By experiment, one obtains for Cu (heat of sublimation at 298 K, 298 K) a cohesive energy of 338 kJ/mol.

By experiment, one obtains for Tb (sublimation (atomisation) enthalpy) a cohesive energy of 391 kJ/mol.

Measurements on Se (standard enthalpy of atomization) yield a cohesive energy of 227.2 kJ/mol.

Measurements on Zn (enthalpy of formation of monatomic gas at 298 K, 298 K) yield a cohesive energy of 130.5 kJ/mol.

Measurements on Mo (heat of sublimation) yield a cohesive energy of 657.7 kJ/mol.

By experiment, one obtains for V (sublimation energy at 298 K, 298 K) a cohesive energy of 515 kJ/mol.

By experiment, one obtains for Re (sublimation enthalpy at 298.15 K, 298 K) a cohesive energy of 778 kJ/mol.

By experiment, one obtains for Li (standard enthalpy of atomization, 298 K) a cohesive energy of 161 kJ/mol.

Measurements on SnS yield a cohesive energy of 682 kJ/mol.

By experiment, one obtains for Er (heat of sublimation) a cohesive energy of 311.7 kJ/mol.

By experiment, one obtains for Sn (bulk heat of sublimation) a cohesive energy of 301.2 kJ/mol.

By experiment, one obtains for P (red, atomization enthalpy at 298 K, 298 K) a cohesive energy of 333.9 kJ/mol.